Task: give the experimental result for MnSO4 (orthorhombic, non-collinear cone spiral).
Answer: magnetic order antiferromagnetic

Q: What magnetic order has been measured for CePdSb (P63/mmc, CaIn2 type)?
A: ferromagnetic.

Task: give the experimental result for UP0.75S0.25 (type IA).
Answer: magnetic order antiferromagnetic

Q: What magnetic order has been measured for RbNiCl3 (antiferromagnetic along c, spiral in basal plane)?
A: antiferromagnetic.

Q: What magnetic order has been measured for LaCr0.5Fe0.5O3 (perovskite, disordered solid solution)?
A: antiferromagnetic.

Q: What magnetic order has been measured for YFeO3 (noncollinear, weak ferromagnetism along c)?
A: antiferromagnetic.

Task: give the experimental result for CeRhAl4Si2 (P4/mmm, KCu4S3 type).
Answer: magnetic order antiferromagnetic

Task: give the experimental result for FeF2 (body-centred tetragonal).
Answer: magnetic order antiferromagnetic

Q: What magnetic order has been measured for LaSr2Mn2O7 (I4/mmm, A-type)?
A: antiferromagnetic.

Q: What magnetic order has been measured for LaFe11.44Al1.56 (Fm-3c, NaZn13 type, antiferromagnetic between 127 and 186 K)?
A: ferromagnetic.

Task: give the experimental result for MnO (B1).
Answer: magnetic order antiferromagnetic

Task: give the experimental result for Fe2.85Mn0.15Si.
Answer: magnetic order ferromagnetic

Task: give the experimental result for Mn3AlC (Pm-3m, perovskite, carbon content x about 1 to 1.2).
Answer: magnetic order ferromagnetic

Q: What magnetic order has been measured for V0.9Se (P63/mmc, NiAs type)?
A: antiferromagnetic.

Task: give the experimental result for Fe1.05Te.
Answer: magnetic order antiferromagnetic

Task: give the experimental result for DyAsO4.
Answer: magnetic order antiferromagnetic

Q: What magnetic order has been measured for La2CuO4 (Cmce, orthorhombic, insulating, slightly oxygen-deficient)?
A: antiferromagnetic.

Task: give the experimental result for FeO(OH) (Pnma, goethite, with weak ferromagnetism).
Answer: magnetic order antiferromagnetic

Task: give the experimental result for VI3 (bulk).
Answer: magnetic order ferromagnetic

Q: What magnetic order has been measured for Dy2O2SO4 (powder)?
A: antiferromagnetic.

Task: give the experimental result for Ni53Mn22Ga25 (martensite, 200 K).
Answer: magnetic order ferromagnetic

Q: What magnetic order has been measured for ZnCr2Se4?
A: antiferromagnetic.

Task: give the experimental result for Pr2Co7B3 (P6/mmm).
Answer: magnetic order ferromagnetic

Task: give the experimental result for Dy (helimagnetic at higher temperature).
Answer: magnetic order ferromagnetic

Q: What magnetic order has been measured for UGeTe (I4/mmm, powder, UGeTe type)?
A: antiferromagnetic.

Q: What magnetic order has been measured for EuS (fcc)?
A: ferromagnetic.

Q: What magnetic order has been measured for Rb2Mn0.5Ni0.5F4 (I4/mmm, K2NiF4 type)?
A: antiferromagnetic.

Task: give the experimental result for YVO3 (G-type below 77 K).
Answer: magnetic order antiferromagnetic

Q: What magnetic order has been measured for FeAlO3 (Pna21, orthorhombic)?
A: ferrimagnetic.

Task: give the experimental result for CeMn2Si2.
Answer: magnetic order antiferromagnetic

Q: What magnetic order has been measured for FeO (rhombohedrally distorted cubic)?
A: antiferromagnetic.

Task: give the experimental result for HoNiBC.
Answer: magnetic order antiferromagnetic